Mg2Si by measurement -> linear thermal expansion coefficient 16 10⁻⁶/K
SiO2 (quartz, in the basal plane, 273 to 391 K) by measurement -> linear thermal expansion coefficient 14 10⁻⁶/K
Cd (polycrystal, random orientation, 273 to 373 K) by measurement -> linear thermal expansion coefficient 32 10⁻⁶/K
SiO2 (α-quartz, in the basal plane, 283 K) by measurement -> linear thermal expansion coefficient 14 10⁻⁶/K
Fe2(MoO4)3 (orthorhombic Sc2(WO4)3 type, along c, 823 to 1023 K) by measurement -> linear thermal expansion coefficient -0.7 10⁻⁶/K
Nd2S3 by measurement -> linear thermal expansion coefficient 15 10⁻⁶/K
Cu (close packed cubic, 298 to 773 K) by measurement -> linear thermal expansion coefficient 18 10⁻⁶/K
Y2(WO4)3 (orthorhombic, along a, 473 to 1073 K) by measurement -> linear thermal expansion coefficient -9.8 10⁻⁶/K